Reported measurements

compound & method & Néel temperature [K] \\
\hline
MnP & experiment & 47 \\
FeF3 (P6/mmm, hexagonal tungsten bronze, approximate) & experiment & 97 \\
HoFe2Si2 & experiment & 2.3 \\
Mn (γ' (tetragonal), quenched) & experiment & 570 \\
CuBrBa2Nb3O10 (P4/mmm) & experiment & 5 \\
FeTiO3 & experiment & 58 \\
LuMnO3 (Pnma, orthorhombic perovskite) & experiment & 40 \\
GeCo2O4 (Fd-3m, spinel) & experiment & 21 \\
FeTe (first-order-like, coincides with structural transition) & experiment & 70 \\
CuSeO4(H2O)5 (triclinic, half of the Cu dipoles order) & experiment & 0.046 \\
CsCoCl3 & experiment & 22 \\
YbFeO3 (orthoferrite) & experiment & 627 \\